formula & method & work function [eV] \\
\hline
ZrB & experiment & 4.5 \\
Ag & experiment & 4.4 \\
C & experiment & 4.4 \\
Mo (polycrystal, bcc) & experiment & 4.4 \\
Au & experiment & 5.3 \\
Cr (clean surface) & experiment & 4.4 \\
Cu (average value) & experiment & 4.5 \\
Pt ((111) face) & experiment & 6.1 \\
Tl (clean surface in vacuum) & experiment & 3.9 \\
Al ((111) face) & experiment & 4.5 \\
As & experiment & 4.9 \\
Ni & experiment & 4.7 \\
LaB6 (film, evaporated on polycrystalline Re, after activation by flashing to 1500 C, 300 K) & experiment & 2.5 \\
Ge (old data) & experiment & 4.8 \\
Pt & experiment & 5.1 \\
SrB6 (cubic hexaboride, Richardson work function, hot cathode surface) & experiment & 2.7 \\